Experimental results

## Si (for In, 1423 to 1515 K)
Measured results
activation energy of diffusion: 3.86 eV